Laboratory data

[lab-measured] Si (diamond-type, at radio frequencies): static permittivity = 11.7
[lab-measured] Sr3CaTa2O9 (ceramic, perovskite, at 7 GHz): static permittivity = 22
[lab-measured] Al2O3 (ceramic, approximate, microwave substrate): static permittivity = 9.5
[lab-measured] Pr2O3 (film, polycrystalline film, approximate value): static permittivity = 15
[lab-measured] Ba6Ti2Nb8O30 (approximate value, along c, 298 K): static permittivity = 220
[lab-measured] BeO (P63mc, wurtzite, constant stress, along c): static permittivity = 7.66
[lab-measured] CaCO3 (R-3c, calcite, long-wave electrical value, along c): static permittivity = 8
[lab-measured] LiGaO2 (orthorhombic, unclamped, along a): static permittivity = 7.18
[lab-measured] AlNbO4 (ceramic, microwave frequency): static permittivity = 12
[lab-measured] Mg2SiO4 (Pnma, ceramic, olivine, microwave frequency): static permittivity = 6.8
[lab-measured] LiI (300 K): static permittivity = 16.904
[lab-measured] HgSe (F-43m, zincblende): static permittivity = 23